Measured properties

- AgBr: exciton binding energy (measured) 20 meV
- Si (1.8 K): exciton binding energy (measured) 14.3 meV
- GaN (P63mc, wurtzite): exciton binding energy (measured) 23 meV
- CdSe (ground-state exciton effective Rydberg): exciton binding energy (measured) 15 meV